Laboratory data

Task: give the experimental result for NH4Al(SO4)2(H2O)12 (alum).
Answer: elastic constant C44 8.11 GPa

Q: What elastic constant C44 has been measured for ZrC (298 K)?
A: 159.3 GPa.

Q: What elastic constant C44 has been measured for MgSO4(H2O)7 (orthorhombic, 298 K)?
A: 7.8 GPa.

Q: What elastic constant C44 has been measured for PbMoO4 (tetragonal, 298 K)?
A: 26.7 GPa.

Task: give the experimental result for RbC24 (stage 2).
Answer: elastic constant C44 0.44 GPa

Q: What elastic constant C44 has been measured for Ti0.29V0.71 (Im-3m, bcc, 300 K)?
A: 43.8 GPa.

Task: give the experimental result for BiB3O6 (α, 298 K).
Answer: elastic constant C44 17 GPa

Task: give the experimental result for TiO2 (P42/mnm, rutile).
Answer: elastic constant C44 123.9 GPa

Q: What elastic constant C44 has been measured for ZnO (hexagonal (6mm))?
A: 42.5 GPa.

Task: give the experimental result for BaF2 (Fm-3m, fluorite).
Answer: elastic constant C44 24.9 GPa

Task: give the experimental result for GaS.
Answer: elastic constant C44 8 GPa

Q: What elastic constant C44 has been measured for AlN (hexagonal, extracted by fitting measured SAW data)?
A: 123 GPa.

Q: What elastic constant C44 has been measured for Pb (Fm-3m, fcc, adiabatic, approximate, 298 K)?
A: 14.7 GPa.

Task: give the experimental result for SiO2 (Fd-3, dodecasil-3C).
Answer: elastic constant C44 24 GPa

Task: give the experimental result for Al0.88Mg0.12 (quenched solid solution, before ageing, 293 K).
Answer: elastic constant C44 29.15 GPa

Q: What elastic constant C44 has been measured for Ti44Al56?
A: 101 GPa.

Q: What elastic constant C44 has been measured for Fe2SiO4 (fayalite, 300 K)?
A: 32.28 GPa.

Task: give the experimental result for Ta0.957W0.043 (Im-3m, bcc, 300 K).
Answer: elastic constant C44 82.9 GPa

Q: What elastic constant C44 has been measured for AgBr (298 K)?
A: 7.3 GPa.

Q: What elastic constant C44 has been measured for SrSO4 (celestine, 293 K)?
A: 13.5 GPa.

Q: What elastic constant C44 has been measured for Cu (extrapolated to 0 K, 0 K)?
A: 81.8 GPa.

Q: What elastic constant C44 has been measured for W (bcc)?
A: 157 GPa.

Q: What elastic constant C44 has been measured for Ir?
A: 262 GPa.

Q: What elastic constant C44 has been measured for Gd3Fe5O12 (Ia-3d, garnet, 298 K)?
A: 74.1 GPa.

Task: give the experimental result for Cd (P63/mmc, hcp, 298 K).
Answer: elastic constant C44 20 GPa

Task: give the experimental result for Hf (α, adiabatic, 298 K).
Answer: elastic constant C44 55.7 GPa

Task: give the experimental result for V3Ge (Pm-3n, A15).
Answer: elastic constant C44 70 GPa

Q: What elastic constant C44 has been measured for LiI (Fm-3m, rock salt)?
A: 13.5 GPa.

Q: What elastic constant C44 has been measured for MgSiO3 (enstatite, orthorhombic pyroxene, 298 K)?
A: 78 GPa.

Task: give the experimental result for HgSe (F-43m, sphalerite).
Answer: elastic constant C44 22 GPa

Task: give the experimental result for Ge.
Answer: elastic constant C44 67.2 GPa

Q: What elastic constant C44 has been measured for LiF?
A: 63.6 GPa.